Measured properties

By experiment, one obtains for W ((100) face) a work function of 4.7 eV.
Measurements on Cs2O (apparent, from Richardson plot) yield a work function of 0.75 eV.